Reported measurements

Measurements on CsBr (298 K) yield a formation enthalpy of -394.4 kJ/mol.

Measurements on GdC2 (298 K) yield a formation enthalpy of -101.2 kJ/mol.

By experiment, one obtains for OsO4 (white, 298 K) a formation enthalpy of -385.76 kJ/mol.

By experiment, one obtains for FeCO3 (siderite, 298 K) a formation enthalpy of -744 kJ/mol.

Measurements on Na2Se (average of two measurements, 298.15 K) yield a formation enthalpy of -337.7 kJ/mol.

Measurements on Ni(OH)3 (precipitate, 298 K) yield a formation enthalpy of -669 kJ/mol.

Measurements on Y2O3 (Sc2O3 type, 298 K) yield a formation enthalpy of -1905 kJ/mol.

Measurements on GaS (298 K) yield a formation enthalpy of -194.1 kJ/mol.

Measurements on MgO (finely crystalline, 298 K) yield a formation enthalpy of -597.98 kJ/mol.

Measurements on Zn(OH)2 (rhombic, 298 K) yield a formation enthalpy of -645.4 kJ/mol.

By experiment, one obtains for ErBr3 a formation enthalpy of -836 kJ/mol.

By experiment, one obtains for As2Se3 (uncertainty 21 kJ/mol, 298.15 K) a formation enthalpy of -103 kJ/mol.